Experimental results

- KF (3p, charging-corrected, relative to vacuum, for K): core-level binding energy (measured) 21.7 eV
- Ca10(PO4)6(OH)2 (film, hydroxyapatite, 2p3/2, C 1s at 285.0 eV, for P): core-level binding energy (measured) 133.6 eV
- La0.70Sr0.30CrO3 (3d5/2, C 1s at 284.8 eV, for La): core-level binding energy (measured) 834.1 eV
- Ga (2p3/2, for Ga): core-level binding energy (measured) 1116.4 eV
- Lu (4d3/2, for Lu): core-level binding energy (measured) 205 eV
- Sc (L2 (2p1/2), relative to Fermi level, for Sc): core-level binding energy (measured) 402.1 eV
- Fe2O3 (α, 2p3/2 main peak, rust layer on marble, C 1s at 285.0 eV, for Fe): core-level binding energy (measured) 710.7 eV
- Tb (4p3/2, for Tb): core-level binding energy (measured) 286 eV
- U (4f5/2, for U): core-level binding energy (measured) 387.1 eV
- Pb (4d3/2, for Pb): core-level binding energy (measured) 435 eV
- Au (polycrystal, 4f5/2, relative to Fermi energy, for Au): core-level binding energy (measured) 87.7 eV
- Ge (3p1/2, from valence band top, for Ge): core-level binding energy (measured) 124.9 eV